Measured properties

Researchers measured CuInSe2 (I-42d, 4e+17 carriers per cm³, chalcopyrite, n-type, annealed under minimum S or Se pressure, 298 K) and found that its electron mobility is 320 cm²/(V s).
Researchers measured GaAs (7.5e+16 carriers per cm³, n-type, Bridgman-grown, mainly silicon contaminated, 78 K) and found that its electron mobility is 5300 cm²/(V s).
When Al0.5Ga0.5As0.04Sb0.96 (film, 2e+16 carriers per cm³, Te-doped n-type, highest obtained, uncorrected for multiband conduction, Hall, 300 K) is measured, the electron mobility is 1300 cm²/(V s).
When Si (film, n-type evaporated film, annealed above 1000 C, approximate, 298 K) is measured, the electron mobility is 120 cm²/(V s).
When ZnO (film, 1.2e+17 carriers per cm³, epitaxial film on c-plane sapphire, Hall) is measured, the electron mobility is 130 cm²/(V s).
When GaAs (n-type, doped, majority carrier, 298 K) is measured, the electron mobility is 4000 cm²/(V s).
Researchers measured Ge (pure, lattice-scattering limited, approximate value, 300 K) and found that its electron mobility is 3800 cm²/(V s).
Researchers measured In2O3 (film, n-type, Ti-doped (2 wt% Ti target), sputtered, annealed at 520 C, Hall, 298 K) and found that its electron mobility is 48.6 cm²/(V s).
When Si (lattice (intrinsic) mobility) is measured, the electron mobility is 1350 cm²/(V s).
Researchers measured ZnO (film, 1e+19 carriers per cm³, ALD film grown at 200 C, Hall) and found that its electron mobility is 15 cm²/(V s).
Researchers measured ZnO (film, 3e+20 carriers per cm³, Al-doped film on quartz, Hall, 298 K) and found that its electron mobility is 20 cm²/(V s).
When Si (film, polycrystalline hot-wire CVD film, highest value reached, <220> texture) is measured, the electron mobility is 20 cm²/(V s).